Reported measurements

As measured, Si3N4 (film, at 550 nm, reactive low-voltage ion plated, unheated substrate) is found to have a refractive index of 2.06. As measured, CdSiO3 (at 589 nm, orthorhombic, single value) is found to have a refractive index of 1.739. As measured, BaTiSi3O9 (at 589 nm, benitoite, least principal value) is found to have a refractive index of 1.76. As measured, BeF2 (amorphous, at 1-1.5 um wavelength) is found to have a refractive index of 1.3. As measured, (NH4)2Ca2(SO4)3 (at 589 nm, isometric) is found to have a refractive index of 1.532. As measured, CdTe (at 10600 nm) is found to have a refractive index of 2.65. GeS2 (orthorhombic, yellow light, greatest principal value) was studied experimentally, and its refractive index equals 2.3. As measured, GaAs (approximate, solar spectrum range) is found to have a refractive index of 3.6. As measured, SrCl2(H2O)2 (at 589 nm) is found to have a refractive index of 1.594. Y2S3 (at 589 nm, only one index listed) was studied experimentally, and its refractive index equals 2.61. KAlSiO4 (at 589 nm, orthorhombic, least principal value) was studied experimentally, and its refractive index equals 1.528. CuAl6(PO4)4(OH)8(H2O)4 (at 589 nm, turquoise, single value) was studied experimentally, and its refractive index equals 1.62.